Reported measurements

In the laboratory, Tb (P63/mmc, hcp, along c) shows a Curie-Weiss temperature of 195 K.
According to lab measurements, LaMnO3 (cubic, Mn4+-free, vacuum annealed at 1500 °C, fit above structural transition) has a Curie-Weiss temperature of 225 K.
In the laboratory, CuClLaNb2O7 (Pbam) shows a Curie-Weiss temperature of -9.6 K.
According to lab measurements, Ho2Ir2O7 (Fd-3m, polycrystal, pyrochlore, at 50 Oe) has a Curie-Weiss temperature of 1.9 K.
According to lab measurements, Nd1.143Fe4B4 has a Curie-Weiss temperature of 7 K.
In the laboratory, Ho0.8Gd0.2Al2 shows a Curie-Weiss temperature of 65 K.
In the laboratory, Gd2(SO4)3 (Curie-Weiss fit 293 to 673 K, uncertainty 0.5 K) shows a Curie-Weiss temperature of 0.6 K.
According to lab measurements, MgV2O4 (spinel, approximate value) has a Curie-Weiss temperature of -750 K.